Experimental results

[experimental] SiC (β): zone-centre LO phonon = 970 cm⁻¹
[experimental] AlN (P63mc, wurtzite, E1, unstrained): zone-centre LO phonon = 909.6 cm⁻¹